Ag (298 K) was studied experimentally, and its Poisson's ratio equals 0.39.
As measured, Hg2Cl2 (tetragonal, isotropic Hill average from single-crystal elastic constants, 298 K) is found to have a Poisson's ratio of 0.35.
Ba8Ni3Si43 (sample density 3.82 g/cm3, 298 K) was studied experimentally, and its Poisson's ratio equals 0.22.
As measured, SiC (ceramic, hot-pressed, grade SiC-B) is found to have a Poisson's ratio of 0.15.
As measured, SiC (ceramic, hot isostatically pressed, porosity below 1%) is found to have a Poisson's ratio of 0.17.
As measured, Be (P63/mmc, polycrystal, hcp, hot extruded from powder, textured, tested along extrusion direction, 298 K) is found to have a Poisson's ratio of 0.032.
As measured, Cu0.7Zn0.3 is found to have a Poisson's ratio of 0.33.
As measured, VC (cubic) is found to have a Poisson's ratio of 0.22.
Mo (polycrystal, 293 K) was studied experimentally, and its Poisson's ratio equals 0.29.
As measured, Pd64Ni16P20 (amorphous, 298 K) is found to have a Poisson's ratio of 0.41.
As measured, KH2PO4 (I-42d, (001) face, tetragonal) is found to have a Poisson's ratio of 0.24.
As measured, Au5Sn (R3) is found to have a Poisson's ratio of 0.4.
SiO2 (amorphous, 293 K) was studied experimentally, and its Poisson's ratio equals 0.15.
ZrO2 (ceramic, tough zirconia ceramic) was studied experimentally, and its Poisson's ratio equals 0.27.
As measured, Sn (I41/amd, β (white)) is found to have a Poisson's ratio of 0.33.
Al (Fm-3m, A1 (fcc)) was studied experimentally, and its Poisson's ratio equals 0.34.
AgCl was studied experimentally, and its Poisson's ratio equals 0.41.
As measured, Sm is found to have a Poisson's ratio of 0.28.
As measured, LiBr (Fm-3m, rock salt, from stiffness constants, along [100]) is found to have a Poisson's ratio of 0.32.
KBr (Fm-3m, rock salt, Hill average of single-crystal constants, 298 K) was studied experimentally, and its Poisson's ratio equals 0.28.
As measured, Ho2O3 (Ia-3, polycrystal, Mn2O3 type, 298 K) is found to have a Poisson's ratio of 0.29.
Os (hexagonal, 293 K) was studied experimentally, and its Poisson's ratio equals 0.25.
As measured, Al (Fm-3m, fcc, 99.5% purity) is found to have a Poisson's ratio of 0.34.
As measured, BaF2 (polycrystal, cubic, polycrystal average from single-crystal data, 293 K) is found to have a Poisson's ratio of 0.31.